Experimental results

Measurements on Re2Y (C14) yield a superconducting temperature of 1.83 K. By experiment, one obtains for MoC (Fm-3m, B1) a superconducting temperature of 14 K. By experiment, one obtains for YBa2Cu3O7 (oxygen content 7-δ) a superconducting temperature of 92 K. Measurements on CuS (covellite) yield a superconducting temperature of 1.63 K. Measurements on Tl2Ba2Ca2Cu3O10 (Tl2223, body-centred tetragonal, maximum Tc of the compound) yield a superconducting temperature of 125 K. Measurements on Pd2ZrAl (Fm-3m, polycrystal, L2_1 Heusler, onset) yield a superconducting temperature of 3.2 K. Measurements on La2IOs2 yield a superconducting temperature of 12 K. By experiment, one obtains for SnMo6S8 (Chevrel phase) a superconducting temperature of 12.2 K. By experiment, one obtains for YBa2Cu3O7 (film, zero resistance, c-axis film on Y2O3) a superconducting temperature of 83.9 K. Measurements on Ti3Co yield a superconducting temperature of 3.44 K. By experiment, one obtains for Hg0.9Re0.1Ba2Ca2Cu3O8 (film, 1223, transition width about 3 K) a superconducting temperature of 130 K. Measurements on Be5Os yield a superconducting temperature of 9.2 K.